Laboratory data

CuAlSe2 (I-42d, chalcopyrite) | experimental | refractive index 2.6
Cu3(OH)2(CO3)2 (at 589 nm, azurite, middle principal value) | experimental | refractive index 1.754
PbNb2O6 (at 589 nm, changbaiite (trigonal), in the basal plane) | experimental | refractive index 2.476
Ba2Al4(CO3)4(OH)8(H2O)3 (at 589 nm, dresserite, least principal value) | experimental | refractive index 1.518
ZnS (Ag-doped scintillator, emission peak 450 nm) | experimental | refractive index 2.36
NaAlO2 (at 589 nm, greatest principal value) | experimental | refractive index 1.58
BaTiO3 (perovskite, tetragonal 4mm, along c) | experimental | refractive index 2.424
CaSO4(H2O)2 (at 589 nm) | experimental | refractive index 1.5226
Na6CO3(SO4)2 (at 589 nm, burkeite, middle principal value) | experimental | refractive index 1.49
Mg3Si4O10(OH)2 (at 589 nm, talc, greatest principal value) | experimental | refractive index 1.59
NaAlSi2O6 (C2/c, at 589 nm, jadeite, natural, about 91% jadeite, middle principal value) | experimental | refractive index 1.659
K2Pt(NO2)4Cl2 (isomer with Cl trans to Cl, greatest principal value) | experimental | refractive index 1.78